Experimental results

Measurements on Cu0.53Ni0.47 (wrought, nominal 55 wt% Cu, 298 K) yield a thermal conductivity of 20 W/(m K).
Measurements on AlN (ceramic, Y2O3 sintering additive, 298 K) yield a thermal conductivity of 176 W/(m K).